Experimental results

According to lab measurements, Si (highest experimental value, Hall, 300 K) has a hole mobility of 495 cm²/(V s). In the laboratory, Si (high-purity, undoped) shows a hole mobility of 450 cm²/(V s). According to lab measurements, C (Fd-3m, film, 2.3e+15 carriers per cm³, diamond, B-doped polycrystalline CVD film, Hall) has a hole mobility of 32 cm²/(V s). According to lab measurements, GaN (cubic) has a hole mobility of 350 cm²/(V s). In the laboratory, C (diamond, low field) shows a hole mobility of 1800 cm²/(V s). According to lab measurements, SnS (approximate, in the basal plane, 298 K) has a hole mobility of 90 cm²/(V s). According to lab measurements, SiC (P63mc, 4H, maximum value, 300 K) has a hole mobility of 120 cm²/(V s). In the laboratory, ZnO (film, 4.2e+14 carriers per cm³, N-doped with NH3, weakly p-type, as-grown MOCVD film, Hall) shows a hole mobility of 16.55 cm²/(V s). In the laboratory, Ge (p-type, Ga-doped, 297 K Hall coefficient 950 cm3/C, Hall, 77 K) shows a hole mobility of 11200 cm²/(V s). In the laboratory, ZnO (film, 1.3e+18 carriers per cm³, p-type, Sb-doped, MBE film on Si(100), Hall, 298 K) shows a hole mobility of 20 cm²/(V s). According to lab measurements, CdS (purest material available, drift, 300 K) has a hole mobility of 50 cm²/(V s). According to lab measurements, C (Fd-3m, diamond, light holes only, ultrapure, from scattering time and mass, drift, 10 K) has a hole mobility of 2260000 cm²/(V s).